Values from experiment

## Pb2O(CrO4) (lanarkite type)
Measured results
monoclinic angle β: 114.1 °

## Sr2(B5O8(OH))2B(OH)3(H2O) (veatchite)
Measured results
monoclinic angle β: 92.1 °

## K3P3O9 (P21/n setting)
Measured results
monoclinic angle β: 102.18 °

## Se1.1S6.9 (γ-sulphur type)
Measured results
monoclinic angle β: 123.9 °

## GdCl3(H2O)6 (monoclinic)
Measured results
monoclinic angle β: 93.65 °

## Mg2(OH)B2O4(OH) (szaibelyite, natural mineral, Mg1.88Fe0.042Mn0.01Ca0.05, 0.2 H2O)
Measured results
monoclinic angle β: 95.1 °

## Mg3(PO4)2 (monoclinic)
Measured results
monoclinic angle β: 94.062 °

## Al13Co4 (τ3, primitive monoclinic, approximate)
Measured results
monoclinic angle β: 108 °

## FeSbS (arsenopyrite type, 298 K)
Measured results
monoclinic angle β: 112.13 °

## Li2CO3 (zabuyelite)
Measured results
monoclinic angle β: 114.6 °

## Mg4Ga4Ge3O16 (sapphirine series, PPS polysome)
Measured results
monoclinic angle β: 110.29 °

## Ca3.7K0.13Na1.3Al8.9Si27.1O72(H2O)24.8 (heulandite, natural sample)
Measured results
monoclinic angle β: 116.93 °

## CaBe(AsO4)(OH) (bergslagite)
Measured results
monoclinic angle β: 90.16 °

## HBO2 (monoclinic β, P21/a setting)
Measured results
monoclinic angle β: 93.26 °

## Ca54Si16Al2MgO90 (M3)
Measured results
monoclinic angle β: 94.17 °

## WO3 (α, low-temperature monoclinic, low-temperature phase, stable -143 to -50 C)
Measured results
monoclinic angle β: 91.7 °